Laboratory data

compound	refractive index (experimental)
Te (at 10000 nm, along c, 298 K)	6.246
CaSi2Al2O8(H2O)4 (at 589 nm, gismondite, middle principal value)	1.5402
Ni (film, at 10500 nm, 298 K)	8.86
Na2B4O7 (at 589 nm, middle principal value)	1.535